Measured properties

[measured] Co (polycrystal, ferromagnetic region, for Ni, 1045 to 1321 K): diffusion prefactor D0 = 0.34 cm²/s
[measured] CuZn (β, beta brass, for Cu): diffusion prefactor D0 = 0.038 cm²/s
[measured] Zn (dilute, for Ni, along c, 563 to 663 K): diffusion prefactor D0 = 8 cm²/s
[measured] Al (Fm-3m, fcc, for Al): diffusion prefactor D0 = 0.14 cm²/s
[measured] Ag0.945Tl0.055 (polycrystal, for Ag, 913 to 1073 K): diffusion prefactor D0 = 0.1 cm²/s
[measured] Pb0.654Tl0.346 (polycrystal, for Pb, 479 to 596 K): diffusion prefactor D0 = 0.367 cm²/s
[measured] Mo (polycrystal, for Co, 2173 to 2573 K): diffusion prefactor D0 = 3 cm²/s
[measured] Zr0.9836Fe0.0164 (polycrystal, for Zr, 1196 to 1520 K): diffusion prefactor D0 = 0.00162 cm²/s
[measured] BeO (polycrystal, for Be, 1773 to 2403 K): diffusion prefactor D0 = 5.9e-05 cm²/s
[measured] HgTe (for Te, 473 to 673 K): diffusion prefactor D0 = 1e-06 cm²/s
[measured] La2CuO4 (orthorhombic, for O, in the basal plane, 873 to 1173 K): diffusion prefactor D0 = 0.00027 cm²/s
[measured] Al (for H, 446 to 681 K): diffusion prefactor D0 = 0.61 cm²/s
[measured] Si (intrinsic doping, inert ambient, for B, 1123 to 1223 K): diffusion prefactor D0 = 11.5 cm²/s
[measured] GaAs (for Sn, 700 to 1250 K): diffusion prefactor D0 = 0.038 cm²/s
[measured] Sn (body-centred tetragonal, for Sn, in the basal plane, 433 to 501 K): diffusion prefactor D0 = 11 cm²/s
[measured] W (self-diffusion, for W): diffusion prefactor D0 = 42.8 cm²/s
[measured] GaAs (erfc fit to bulk part of profile, near-surface part ignored, for Fe): diffusion prefactor D0 = 0.042 cm²/s
[measured] Mo0.6Nb0.4 (chemical interdiffusion, for Mo, 1673 to 2648 K): diffusion prefactor D0 = 2.1 cm²/s
[measured] Li (polycrystal, for Cu, 323 to 394 K): diffusion prefactor D0 = 0.047 cm²/s
[measured] Fe2O3 (R-3c, α, hematite, corundum, fixed oxygen pressure, for O, 1173 to 1523 K): diffusion prefactor D0 = 2.04 cm²/s
[measured] Fe (α, for H): diffusion prefactor D0 = 0.00064 cm²/s
[measured] SiO2 (amorphous, film, Ga2O3 source, for Ga): diffusion prefactor D0 = 100000 cm²/s
[measured] Cu (interdiffusion, dilute Ni limit, for Ni, 1038 to 1339 K): diffusion prefactor D0 = 1.4 cm²/s
[measured] SiO2 (amorphous, for Fe): diffusion prefactor D0 = 4e-08 cm²/s
[measured] SiO2 (amorphous, vitreous silica, Infrasil fused quartz, for Na, 443 to 523 K): diffusion prefactor D0 = 2.13 cm²/s
[measured] Hf (polycrystal, α, host contains 3 wt.% Zr, for N, 823 to 1173 K): diffusion prefactor D0 = 0.0242 cm²/s
[measured] Si0.9Ge0.1 (unstrained, for Ge): diffusion prefactor D0 = 870 cm²/s
[measured] Si0.57Ge0.43 (unstrained, for Ge): diffusion prefactor D0 = 29 cm²/s
[measured] Au0.98Ni0.02 (chemical interdiffusion, for Ni, 1123 to 1248 K): diffusion prefactor D0 = 0.043 cm²/s
[measured] La (Im-3m, γ (bcc, A2), for La, 1151 to 1183 K): diffusion prefactor D0 = 0.11 cm²/s
[measured] CaF2 (Fm-3m, fluorite, intrinsic, for F): diffusion prefactor D0 = 50 cm²/s
[measured] Zn (for Zn): diffusion prefactor D0 = 0.15 cm²/s